Laboratory data

- CoCl2 (trigonal): formation enthalpy (lab-measured) -313 kJ/mol
- Al2O3 (δ, 298.15 K): formation enthalpy (lab-measured) -1666.5 kJ/mol
- KO2 (298 K): formation enthalpy (lab-measured) -280 kJ/mol
- SnO2 (rutile, 298 K): formation enthalpy (lab-measured) -581 kJ/mol
- Na2Si2O5 (298 K): formation enthalpy (lab-measured) -2410 kJ/mol
- KAlSi3O8 (K-feldspar, 298 K): formation enthalpy (lab-measured) -3967.7 kJ/mol
- MnB (298 K): formation enthalpy (lab-measured) -75.3 kJ/mol
- Zr6Si5 (298 K): formation enthalpy (lab-measured) -856 kJ/mol
- PbO2 (β, 298 K): formation enthalpy (lab-measured) -276.7 kJ/mol
- TiO2 (298 K): formation enthalpy (lab-measured) -940 kJ/mol
- NbCr2 (cubic, 298 K): formation enthalpy (lab-measured) -20.9 kJ/mol
- CaH2 (298 K): formation enthalpy (lab-measured) -186.3 kJ/mol